Measured properties

Ag (best value from quenching and positron annihilation) by measurement -> vacancy formation energy 1.1 eV
Au (fcc, monovacancy, from analysis of self-diffusion data) by measurement -> vacancy formation energy 0.97 eV
Al (approximate, monovacancy enthalpy) by measurement -> vacancy formation energy 0.7 eV
Zn by measurement -> vacancy formation energy 0.51 eV
Fe (bcc, ferromagnetic) by measurement -> vacancy formation energy 1.6 eV
Au (from non-linear high-temperature specific heat) by measurement -> vacancy formation energy 1 eV
Ag (fcc) by measurement -> vacancy formation energy 1.1 eV
Cu (fcc) by measurement -> vacancy formation energy 1.3 eV
Mo (bcc) by measurement -> vacancy formation energy 3.1 eV
Cu (near the melting point, assuming formation entropy 1.5k) by measurement -> vacancy formation energy 1.2 eV
NiTi (austenite, vacancy type (Ni or Ti) not identified; near-equiatomic shape memory alloy) by measurement -> vacancy formation energy 0.77 eV
Zn (hexagonal) by measurement -> vacancy formation energy 0.53 eV